Eu1.2Mo6Se8 (Chevrel phase, approximate) by measurement -> Curie-Weiss temperature -0.6 K
Pr (fit above 77 K) by measurement -> Curie-Weiss temperature -21 K
DyBa2Cu3O6.82 (orthorhombic, as grown in O2) by measurement -> Curie-Weiss temperature -7 K
Tb0.037Y0.963 by measurement -> Curie-Weiss temperature 0 K
EuS0.9985Cl0.0015 (Fm-3m, rock-salt) by measurement -> Curie-Weiss temperature 25 K
CrBr3 by measurement -> Curie-Weiss temperature 50 K
Cr(NH3)5Br2 by measurement -> Curie-Weiss temperature 0 K
USb by measurement -> Curie-Weiss temperature 95 K